Measured properties

composition, source, elastic constant C13 [GPa]
"Re (P63/mmc, hcp, adiabatic, 298 K)", lab-measured, 205.57
"Al2O3 (R-3c, corundum, 600 K)", lab-measured, 113
SiO2 (α-quartz), lab-measured, 12.4
Ag2Al (hcp), lab-measured, 74.6